[experimental] Pr2NiO4 (Ruddlesden-Popper, 1073 K): linear thermal expansion coefficient = 13.6 10⁻⁶/K
[experimental] Fe3Al: linear thermal expansion coefficient = 12.5 10⁻⁶/K
[experimental] BeO (ceramic, 99.5% BeO): linear thermal expansion coefficient = 7.8 10⁻⁶/K
[experimental] LiAlSi2O6 (β-spodumene, average over directions; listed for 1200 °C, possibly a mean up to it, 1473 K): linear thermal expansion coefficient = 0.9 10⁻⁶/K
[experimental] CaCO3 (aragonite): linear thermal expansion coefficient = 21 10⁻⁶/K
[experimental] In0.53Ga0.47As (300 K): linear thermal expansion coefficient = 5.66 10⁻⁶/K
[experimental] Be (mean over range, 298 to 373 K): linear thermal expansion coefficient = 11.6 10⁻⁶/K
[experimental] C (graphite, mean coefficient, in the basal plane): linear thermal expansion coefficient = 1 10⁻⁶/K
[experimental] SiC (along c): linear thermal expansion coefficient = 4.68 10⁻⁶/K
[experimental] Nd0.75Sr0.25MnO3 (ceramic, 1173 K): linear thermal expansion coefficient = 10.7 10⁻⁶/K
[experimental] Ba0.5Sr0.5GdCo1.5Fe0.5O6 (double perovskite, oxygen-deficient (O6-delta), high-temperature range, may include chemical expansion, 573 to 1073 K): linear thermal expansion coefficient = 21.8 10⁻⁶/K
[experimental] AgTlTe2: linear thermal expansion coefficient = 12.8 10⁻⁶/K
[experimental] Ho2O3 (Ia-3, C-type rare earth, approximate common value for several sesquioxides, 298 to 933 K): linear thermal expansion coefficient = 8.1 10⁻⁶/K
[experimental] Tb (P63/mmc, hcp, in the basal plane): linear thermal expansion coefficient = 9.1 10⁻⁶/K
[experimental] BeO (1273 K): linear thermal expansion coefficient = 11.4 10⁻⁶/K
[experimental] La2NiO4 (Fmmm, ceramic, in air, mean over linear region between room temperature and 900 C, oxygen content nominal): linear thermal expansion coefficient = 13.1 10⁻⁶/K